According to lab measurements, CoO (apparent activation energy, for Co) has an activation energy of diffusion of 1.67 eV.
In the laboratory, Si (for Ge, 1373 to 1573 K) shows an activation energy of diffusion of 5.08 eV.
In the laboratory, Fe0.907O (wustite, fixed composition Fe/O = 0.907, for Fe) shows an activation energy of diffusion of 1.2879 eV.
According to lab measurements, Si (low dopant concentration, for Ga) has an activation energy of diffusion of 3.89 eV.
According to lab measurements, Si (for Si, 1128 to 1661 K) has an activation energy of diffusion of 4.75 eV.
In the laboratory, Fe (γ (fcc), for Fe) shows an activation energy of diffusion of 2.94 eV.
In the laboratory, Cu2O (polycrystal, for Cu, 1070 to 1270 K) shows an activation energy of diffusion of 1.61 eV.
In the laboratory, Si (interstitial O, for O) shows an activation energy of diffusion of 2.53 eV.
In the laboratory, NaCl (for Sr, 790 to 1068 K) shows an activation energy of diffusion of 1.31 eV.
According to lab measurements, Ta (for H) has an activation energy of diffusion of 0.13952 eV.
In the laboratory, Ge (self-diffusion, for Ge) shows an activation energy of diffusion of 2.98 eV.
In the laboratory, Si (positive interstitial, from pairing kinetics with boron, for Mn, 287 to 363 K) shows an activation energy of diffusion of 0.72 eV.